CeAu2Si2 is metallic, so its band gap is 0 eV.

CePt is a metallic conductor, and has no band gap.

The conduction band of CeO2 lies 3.2 eV above its valence band.

CeRh3 has no band gap: it is a metal.